Experiments find that Al2O3 (ceramic, 99.7 wt% commercial sintered alumina, specific density above 3.7) has a Knoop hardness of 23 GPa.

Experiments find that SiC (ceramic, 2000 g load, mixed 4H/6H, powder with 1.69 wt% O) has a Knoop hardness of 21.04 GPa.

Experiment gives LiTaO3 ((11-20) face, long edge of indenter along [01-10], along [01-10], 298 K) a Knoop hardness of 7.75 GPa.

Experiments find that W has a Knoop hardness of 4.8 GPa.

Experiment gives ZrO2 (fused abrasive grain, 100 g load) a Knoop hardness of 11 GPa.

Experiment gives Si3N4 (hexagonal) a Knoop hardness of 19.6 GPa.

Experiment gives MgAl2O4 (polycrystal, minimum versus grain size, 100 um grains, 0.5 kg load, 298 K) a Knoop hardness of 13.5 GPa.

Experiment gives SiC (ceramic, hot pressed) a Knoop hardness of 24.5 GPa.

Experiment gives Al2O3 (hexagonal, minimum over indenter orientations and crystal faces) a Knoop hardness of 14 GPa.

Experiments find that SiC (ceramic, 300 g load, mixed 4H/6H, powder with 0.38 wt% O) has a Knoop hardness of 23.2 GPa.

Experiments find that C (Fd-3m, (110) face, diamond, Type II, along [001]) has a Knoop hardness of 112.7 GPa.

Experiment gives Al6Si2O13 (ceramic, mullite, 600 g load, coarsest grain size, annealed) a Knoop hardness of 9.8 GPa.

Experiment gives C (Fd-3m, (001) face, diamond, Type II, along [110]) a Knoop hardness of 89.2 GPa.

Experiment gives MgAl2O4 (500 gm load, approximate average over grain sizes, 298 K) a Knoop hardness of 13.5 GPa.

Experiment gives Si3N4 (ceramic, hot-pressed, 100 g load) a Knoop hardness of 17.2 GPa.

Experiment gives TiC (Fm-3m, NaCl structure, maximum over indenter orientations and crystal faces) a Knoop hardness of 27.5 GPa.